In the laboratory, Nd1.855Ce0.145CuO4.02 (ceramic, zero resistance) shows a superconducting temperature of 13 K.

In the laboratory, Tl2Ca2Ba2Cu3O10 (2223, pseudo-tetragonal, zero resistance, oxygen content 10+delta) shows a superconducting temperature of 100 K.

In the laboratory, La1.4Sr0.6Ca0.6Y0.4Cu2O6 (I4/mmm, ceramic, 326 structure, tetragonal, onset, nominal composition, O2-HIP annealed) shows a superconducting temperature of 42 K.

In the laboratory, Nb0.5Ti0.5N (film, approximate value, 10 to 20 nm thick film on sapphire) shows a superconducting temperature of 10 K.

In the laboratory, Bi2Sr2CaCu2O8 shows a superconducting temperature of 92 K.

In the laboratory, RuW (P42/mnm, CrFe type (tP30)) shows a superconducting temperature of 5.12 K.

According to lab measurements, Th2C3 has a superconducting temperature of 4.1 K.

According to lab measurements, DyFeAsO0.9F0.1 has a superconducting temperature of 45 K.

In the laboratory, Sr0.6K0.4Fe2As2 (I4/mmm, polycrystal, ThCr2Si2 type, onset) shows a superconducting temperature of 35 K.

According to lab measurements, PrMo6S8 (upper end (onset) of transition range, zero pressure) has a superconducting temperature of 4.02 K.

According to lab measurements, La1.925Sr0.075CuO4 has a superconducting temperature of 20 K.

According to lab measurements, SrBi3 has a superconducting temperature of 5.62 K.

In the laboratory, Tb1.2Mo6S8 (R-3, Chevrel) shows a superconducting temperature of 1.65 K.

According to lab measurements, Tl2Mo6Se6 (P63/m) has a superconducting temperature of 3.5 K.

According to lab measurements, MoRe3 (I-43m, A12 (chi phase)) has a superconducting temperature of 9.89 K.

According to lab measurements, Er1.2Mo6Se8 (R-3, Chevrel) has a superconducting temperature of 6.2 K.

In the laboratory, Bi2Sr2CaCu2O8 (Bi2212, approximate) shows a superconducting temperature of 80 K.

According to lab measurements, Nb3Sn has a superconducting temperature of 17.95 K.

In the laboratory, NbN0.65C0.24 (Fm-3m, B1 (NaCl), onset; analysed composition, O:Nb 0.001) shows a superconducting temperature of 17.6 K.

In the laboratory, Ta4.3Au (Pm-3n, A15) shows a superconducting temperature of 0.58 K.

According to lab measurements, YRu4P12 (Im-3, filled skutterudite, approximate) has a superconducting temperature of 8.5 K.

According to lab measurements, Bi2Sr2Ca2Cu3O10 (ceramic, n=3 polytypoid, ideal formula given) has a superconducting temperature of 110 K.

In the laboratory, RhBi3 (NiBi3 type) shows a superconducting temperature of 3.2 K.

According to lab measurements, GeLaPt (tI12 (LaPtSi type)) has a superconducting temperature of 3.53 K.